Values from experiment

When TiNi3 (P63/mmc, TiNi3 type, for Ti-Ni) is measured, the bond length is 2.5 Å. When PbCO3 (Pnma, cerussite, mean of 9 distances, for Pb-O) is measured, the bond length is 2.7 Å. When Y3Ga5O12 (Ia-3d, garnet, dodecahedral site, shorter of two distances, for Y-O) is measured, the bond length is 2.3 Å. When Bi1.8Ce0.2Mo3O12 (powder, ordered defect scheelite, Mo(3)-O(7) bond, for Mo-O) is measured, the bond length is 1.8 Å. When YBa2Cu3O6.91 (Pmmm, orthorhombic, Ba-O(5), O site mostly vacant, for Ba-O) is measured, the bond length is 2.9 Å. When LaFeO3 (orthoferrite, distorted perovskite, approximate, nearly constant across RFeO3 series, for Fe-O) is measured, the bond length is 2 Å. Researchers measured RbI (Fm-3m, rock-salt, for Rb-I, 288 K) and found that its bond length is 3.7 Å. Researchers measured InP (for In-P) and found that its bond length is 2.5 Å. Researchers measured Zn4Se(BO2)6 (powder, boralite (sodalite type), for Zn-Se) and found that its bond length is 2.4 Å. When HfSe3 (P21/m, ZrSe3 type, variant B, for Se-Se) is measured, the bond length is 2.3 Å. When B5H9 (I4mm, tetragonal, for B-B, 158 K) is measured, the bond length is 1.7 Å. When Cd (hcp, for Cd-Cd, 298 K) is measured, the bond length is 3 Å. Researchers measured Mg2Al5Cu6 (Mg2Zn11 type, cP39, Cu(1)-Cu(1), for Cu-Cu) and found that its bond length is 2.6 Å. When CoP (Pnma, MnP type, metal-metal distance, for Co-Co) is measured, the bond length is 2.7 Å. Researchers measured Rb2ZrF6 (for Zr-F) and found that its bond length is 2 Å. Researchers measured Co2SiO4 (Pnma, olivine, mean Si-O distance, for Si-O, 297 K) and found that its bond length is 1.6 Å. When Al2O3 (R-3c, corundum, shorter of two distances, for Al-O) is measured, the bond length is 1.9 Å. When GeTe (amorphous, for Ge-Te) is measured, the bond length is 2.6 Å. When Pr2Hf3(MoO4)9 (average, first Hf-O polyhedron, for Hf-O) is measured, the bond length is 2.1 Å. Researchers measured Ge0.89Si0.11 (amorphous, hydrogenated alloy (a-Ge-Si:H), for Ge-Ge) and found that its bond length is 2.5 Å. When CaMg(CO3)2 (R-3, dolomite, for C-O) is measured, the bond length is 1.3 Å. When Li (bcc, for Li-Li, 293 K) is measured, the bond length is 3 Å. When Ni (Fm-3m, fcc, listed as atomic diameter, for Ni-Ni) is measured, the bond length is 2.5 Å. Researchers measured Pd3(PS4)2 (P-3m1, trigonal, one bond to terminal S, for P-S) and found that its bond length is 2 Å.